Au0.5Pt0.5 is metallic, so its band gap is 0 eV.

What is the band gap of LaPt₅? It has none, as it is a metal.